{"formula": "ScB2 (P6/mmm, AlB2 type, 50 g load)", "source": "measured", "microindentation hardness [kgf/mm²]": 1330}